Laboratory data

composition, source, pressure derivative of the bulk modulus
BaO, experimental, 5.7
"NaCl (Fm-3m, rock salt, isothermal bulk modulus, 300 K)", experimental, 5.9
RbF, experimental, 5.5
"Xe (solid, 0 K)", experimental, 5.48
"Mn3Al2Si3O12 (powder, spessartine, isothermal)", experimental, 7.4
AgBr (adiabatic bulk modulus), experimental, 6.82
K (298 K), experimental, 3.43
"TiO2 (P42/mnm, rutile, isothermal, Murnaghan-Birch fit, 298 K)", experimental, 6.9
"UAs (8-coordinate, high-pressure phase)", experimental, 2
"FeS2 (Pa-3, pyrite, 298 K)", experimental, 5.5
CaO, experimental, 5.3
Al2O3 (α), experimental, 4.3
"CaCO3 (R-3c, calcite, isothermal modulus)", experimental, 4.83
"InSb (F-43m, zincblende)", experimental, 3.65
"As2Se3 (amorphous, isothermal, at small pressures, 298 K)", experimental, 7.86
"K (isothermal, 298 K)", experimental, 3.94
Ag (298 K), experimental, 5.1
CaF2 (195 K), experimental, 4.757
CsI (298 K), experimental, 5.4
"NaI (Fm-3m, rock salt, adiabatic modulus, 295 K)", experimental, 5.4
"Ni3P (I-4, schreibersite, isothermal, third-order Birch-Murnaghan fit, powder and single-crystal data, 298 K)", experimental, 4.5
NH4I, experimental, 4.2
"Pt (Fm-3m, isothermal)", experimental, 5.2
Al, experimental, 3.9